Measured properties

By experiment, one obtains for Na2Ge2Se5 (orthorhombic, first modification) a unit cell of a = 14.089 Å.

By experiment, one obtains for NiP2 (NiP2 type, monoclinic) a unit cell of b = 5.616 Å.

By experiment, one obtains for DyFe3.4Al8.6 (I4/mmm, ThMn12 type) a unit cell of c = 5.02 Å.

By experiment, one obtains for Re (hP2, 298 K) a unit cell of a = 2.761 Å, c = 4.458 Å.

By experiment, one obtains for CrSi2 (P6222, C40 type, 298 K) a unit cell of c = 6.363 Å.

Measurements on Nb0.5Hf0.5 (Im-3m, polycrystal, bcc, cold-worked) yield a unit cell of a = 3.42 Å.

Measurements on Zr4Ir2N (Fd-3m, eta (filled Ti2Ni type)) yield a unit cell of a = 12.35 Å.

Measurements on MnN (θ, tetragonally distorted rocksalt, bulk, 298 K) yield a unit cell of a = 4.256 Å.

By experiment, one obtains for PdH0.6 (β, approximate hydrogen content, 298 K) a unit cell of a = 4.018 Å.

By experiment, one obtains for Al5BO9 (873 K) a unit cell of a = 5.683 Å, b = 15.075 Å, c = 7.712 Å.

Measurements on Tl3Ir(NO2)6 yield a unit cell of a = 10.73 Å.

By experiment, one obtains for KRb2C60 (fcc, average of two samples) a unit cell of a = 14.35 Å.

By experiment, one obtains for Na4Zr2Si10O26(H2O)10 (natrolemoynite) a unit cell of a = 10.515 Å, b = 16.25 Å, c = 9.1 Å.

Measurements on NaAlSi3O8 (low-temperature triclinic albite, natural sample) yield a unit cell of b = 12.788 Å.

By experiment, one obtains for AmAsO4 (ThSiO4 type, monoclinic) a unit cell of a = 6.89 Å, b = 7.06 Å, c = 6.62 Å.

Measurements on UPt2Ge2 (P4/nmm, CaBe2Ge2 type) yield a unit cell of a = 4.33 Å, c = 9.752 Å.